Laboratory data

[experimental] Ta33.5Nb33.5Sc7.37Mo3.63Zr11Ti11 (Im-3m, bcc, arc-melted, nominal composition): superconducting temperature = 7.5 K
[experimental] Er0.4Ho0.6Rh4B4: superconducting temperature = 6.7 K